Laboratory data

PbTe (Pb vacancy, for Pb) by measurement -> vacancy formation energy 0.3 eV
Ag (fcc) by measurement -> vacancy formation energy 1.16 eV
Cd (recommended monovacancy formation enthalpy) by measurement -> vacancy formation energy 0.41 eV
PbTe (Te-rich p-type, singly charged Pb vacancy, for Pb) by measurement -> vacancy formation energy 0.32 eV
Zn (P63/mmc, hcp) by measurement -> vacancy formation energy 0.51 eV
Nb (bcc) by measurement -> vacancy formation energy 2.65 eV
Fe (Im-3m, α) by measurement -> vacancy formation energy 1.61 eV
Cu (effective enthalpy, mono- and divacancies not separated, preliminary) by measurement -> vacancy formation energy 1.18 eV
Ti48.5Al51.5 (P4/mmm, L1_0, effective formation enthalpy) by measurement -> vacancy formation energy 1.4 eV
Zn (trapping model analysis) by measurement -> vacancy formation energy 0.54 eV
Fe0.763Al0.237 (effective vacancy formation energy) by measurement -> vacancy formation energy 1.18 eV
Pb (fcc) by measurement -> vacancy formation energy 0.57 eV
V by measurement -> vacancy formation energy 2.2 eV
In by measurement -> vacancy formation energy 0.55 eV
Pt (approximate value) by measurement -> vacancy formation energy 1.3 eV
Ni75Al15Fe10 (disordered, above order-disorder transition at 880 K) by measurement -> vacancy formation energy 1.5 eV